According to lab measurements, Tl2Ba2Ca2Cu3O10 (Tl-2223, approximate, typical value) has a superconducting temperature of 125 K.
In the laboratory, Ti70Ta30 (polycrystal, cold drawn 99.93%, aged 1 h at 400 C) shows a superconducting temperature of 7.62 K.
According to lab measurements, GdMo6Se8 (R-3, Chevrel phase, rhombohedral) has a superconducting temperature of 5.4 K.
According to lab measurements, Nd1.85Ce0.15CuO4 (film, transition complete) has a superconducting temperature of 19 K.
In the laboratory, CeCu2Si2 (I4/mmm, polycrystal, ThCr2Si2 type, cast sample, <200 ppm Fe) shows a superconducting temperature of 0.49 K.
According to lab measurements, ErRh4B4 (upper transition of reentrant superconductor) has a superconducting temperature of 8.55 K.
In the laboratory, CdHg (tetragonal) shows a superconducting temperature of 1.77 K.
In the laboratory, VN (Fm-3m, NaCl structure, approximate) shows a superconducting temperature of 8.5 K.
In the laboratory, Tl0.5Pb0.5Sr2CaCu2O7 shows a superconducting temperature of 80 K.
In the laboratory, Ti0.45Nb0.45Mo0.10 (annealed 1300 C, cold rolled) shows a superconducting temperature of 6.7 K.
In the laboratory, HgBa2Ca2Cu3O8.18 (Hg-1223) shows a superconducting temperature of 135 K.
According to lab measurements, Au0.55Pd0.45Te2 (simple cubic, metastable, splat-cooled) has a superconducting temperature of 4.5 K.
In the laboratory, HfRe2 (Laves) shows a superconducting temperature of 5.6 K.
In the laboratory, C (diamond, heavily boron-doped, bulk) shows a superconducting temperature of 4 K.
According to lab measurements, Nb (bulk metal, grade Nb1, zero field) has a superconducting temperature of 8.84 K.
According to lab measurements, Ti0.4Nb0.55Ta0.05 (cold-drawn wire) has a superconducting temperature of 9.8 K.
In the laboratory, Ir2Sc (Fd-3m, C15) shows a superconducting temperature of 1.03 K.
In the laboratory, V3Si (film, 20 nm thick film) shows a superconducting temperature of 15 K.
According to lab measurements, SrPt2Sb2 (polycrystal, arc-melted; structure differs from tetragonal CaBe2Ge2 type) has a superconducting temperature of 2.1 K.
In the laboratory, Hg (β) shows a superconducting temperature of 3.94 K.
According to lab measurements, La (fcc) has a superconducting temperature of 6 K.
In the laboratory, La (double hcp (α)) shows a superconducting temperature of 4.9 K.
According to lab measurements, Mo0.85Zr0.15B2.5 (P6/mmm, AlB2 type) has a superconducting temperature of 11.2 K.
In the laboratory, Pr0.5Ca0.5Ba2Cu3O7 (polycrystal, tetragonal 123, oxygen content undetermined, O7 nominal; synthesised at 5 GPa in reduced environment) shows a superconducting temperature of 97 K.